{"formula": "UO2CO3(H2O) (at 589 nm, middle principal value)", "source": "measured", "refractive index": 1.588}
{"formula": "Cr (at 912 nm)", "source": "measured", "refractive index": 4.42}
{"formula": "CdTe (F-43m, at 10600 nm, zincblende)", "source": "measured", "refractive index": 2.6}
{"formula": "Si3N4 (at 589 nm, α, along c)", "source": "measured", "refractive index": 2.11}
{"formula": "MgCl2(H2O)6 (C2/m, at 589 nm, bischofite, middle principal value, 298 K)", "source": "measured", "refractive index": 1.507}
{"formula": "Na4Mg2(SO4)4(H2O)5 (at 589 nm, loeweite, along c)", "source": "measured", "refractive index": 1.471}
{"formula": "NaPO3 (at 589 nm, greatest principal value)", "source": "measured", "refractive index": 1.48}
{"formula": "CuInS2 (at 10000 nm, in the basal plane)", "source": "measured", "refractive index": 2.5366}
{"formula": "SiO (amorphous, film, at 563.6 nm)", "source": "measured", "refractive index": 1.994}
{"formula": "UO2TeO3 (at 589 nm, schmitterite, middle principal value)", "source": "measured", "refractive index": 2.05}
{"formula": "NaNO3 (at 589 nm, trigonal, least principal value)", "source": "measured", "refractive index": 1.336}
{"formula": "Ag3AsS3 (at 589 nm, proustite, in the basal plane)", "source": "measured", "refractive index": 3.09}
{"formula": "Fe1.6Mg0.4SiO4 (at 589 nm, middle principal value)", "source": "measured", "refractive index": 1.821}
{"formula": "Pb3Sb(OH)6SO4AsO4(H2O)3 (at 589 nm, middle principal value)", "source": "measured", "refractive index": 1.76}
{"formula": "Ge (at 600 nm, 300 K)", "source": "measured", "refractive index": 5.75}
{"formula": "AlSb (at photon energy near the band gap)", "source": "measured", "refractive index": 3.6}
{"formula": "SiO2 (amorphous, at 656.3 nm, fused silica Corning 7940)", "source": "measured", "refractive index": 1.4564}
{"formula": "Ge (at 619.9 nm)", "source": "measured", "refractive index": 5.588}
{"formula": "MgSO4(H2O)7 (P212121, at 589 nm, epsomite, least principal value)", "source": "measured", "refractive index": 1.433}
{"formula": "LiNbO3 (R3c, at 633 nm, lithium niobate type, along c)", "source": "measured", "refractive index": 2.21}
{"formula": "Ge (Fd-3m, at 1500 nm, diamond, 300 K)", "source": "measured", "refractive index": 4.26}
{"formula": "Ca(VO)Si4O10(H2O)4 (Pnma, at 589 nm, cavansite, sample from India, greatest principal value)", "source": "measured", "refractive index": 1.55}
{"formula": "Zn2SiO4 (R-3, at 589 nm, willemite, in the basal plane)", "source": "measured", "refractive index": 1.694}
{"formula": "Au (film, at 2000 nm, evaporated)", "source": "measured", "refractive index": 0.56}
{"formula": "NH4Al(SO4)2(H2O)12 (Pa-3, at 527 nm)", "source": "measured", "refractive index": 1.4623}
{"formula": "GaN (P63mc, wurtzite)", "source": "measured", "refractive index": 2.33}
{"formula": "CsCe(SO4)2(H2O)4 (P21/c, at 435 nm, greatest principal value)", "source": "measured", "refractive index": 1.56}
{"formula": "PdCl2 (at 589 nm, own structural type, middle principal value)", "source": "measured", "refractive index": 2.17}
{"formula": "SiO2 (amorphous, film, thermally grown at 1000 C)", "source": "measured", "refractive index": 1.46}
{"formula": "Pb2As2O7", "source": "measured", "refractive index": 2.03}
{"formula": "HIO3 (at 1200 nm, α, axes in IRE convention, c = 5.5379 A, along c, 298 K)", "source": "measured", "refractive index": 1.8086}
{"formula": "RbClO3 (at 589 nm, in the basal plane)", "source": "measured", "refractive index": 1.572}